Co2.47Fe0.53Sn2S2 (trigonal, hexagonal axes) | experimental | unit cell a = 5.367 Å, c = 13.206 Å
W2B5 | experimental | unit cell a = 2.982 Å
ZnSnP2 (I-42d, chalcopyrite, 298 K) | experimental | unit cell a = 5.65 Å, c = 11.3 Å
ScTc2 (P63/mmc, MgZn2 type (C14)) | experimental | unit cell a = 5.223 Å, c = 8.571 Å
YBa2Cu3O6 (film, tetragonal, film on MgO fully reduced at 750 K in vacuum, 300 K) | experimental | unit cell c = 11.86 Å
Ga3Sb4S6Se3 (orthorhombic) | experimental | unit cell a = 19.09 Å, b = 23.84 Å, c = 4.03 Å
KAl(SO4)2 (P321, anhydrous alum, trigonal P321) | experimental | unit cell a = 4.709 Å, c = 7.984 Å
CaMn(CO3)2 (R-3, kutnahorite (dolomite type)) | experimental | unit cell a = 4.873 Å, c = 16.349 Å
Ta2AlC (211 MAX phase) | experimental | unit cell a = 3.07 Å, c = 13.8 Å
Co1.7Fe0.6Ti0.7O4 (Fd-3m, spinel) | experimental | unit cell a = 8.436 Å
Co2AlTi (Fm-3m, L2_1 (Heusler)) | experimental | unit cell a = 5.847 Å
PbF2 | experimental | unit cell a = 5.94 Å
SnCl2 (PbCl2 type) | experimental | unit cell a = 7.79 Å, b = 9.2 Å, c = 4.43 Å
ZrSe2 (hexagonal) | experimental | unit cell a = 3.77 Å, c = 6.14 Å
NbSe2 (P63/mmc, 2H (C27)) | experimental | unit cell a = 3.44 Å
Pb0.333V2O5 (β) | experimental | unit cell a = 15.463 Å, b = 3.648 Å, c = 10.116 Å
Ho3Fe5O12 (Ia-3d, garnet, 298 K) | experimental | unit cell a = 12.37 Å
Yb8LiGe13 (Yb8LiGe13 type, monoclinic, unique axis c, gamma 106.24 deg) | experimental | unit cell a = 11.317 Å, b = 15.577 Å, c = 10.817 Å
NaPb (tetragonal) | experimental | unit cell a = 10.58 Å, c = 17.746 Å
EuC6 (stage-1 graphite intercalation compound, in-plane cell) | experimental | unit cell a = 4.31 Å
NbC (fcc, 1773 K) | experimental | unit cell a = 4.519 Å
CaHPO4 (monetite, low-temperature triclinic form, 145 K) | experimental | unit cell a = 6.916 Å, b = 6.619 Å, c = 6.946 Å
EuBa2Cu3O7 (orthorhombic) | experimental | unit cell a = 3.845 Å, b = 3.901 Å, c = 11.704 Å
ErB5O9 (I41/acd, α) | experimental | unit cell a = 8.155 Å, c = 33.418 Å
TlSbSe2 (orthorhombic) | experimental | unit cell a = 4.2 Å, b = 9 Å, c = 24 Å
UBe13 (annealed 5 d at 950 C) | experimental | unit cell a = 10.253 Å
Li2PdGe (cubic) | experimental | unit cell a = 6.03 Å
Cu2MnAl (Fm-3m, L21, 298 K) | experimental | unit cell a = 5.949 Å
ZnRh2O4 (Fd-3m, spinel) | experimental | unit cell a = 8.506 Å
MgWO4 (monoclinic) | experimental | unit cell a = 4.68 Å, b = 5.66 Å, c = 4.92 Å
Rh12As7 (Cr12P7 type) | experimental | unit cell c = 3.657 Å
AlB2 (hexagonal) | experimental | unit cell a = 3.005 Å, c = 3.25 Å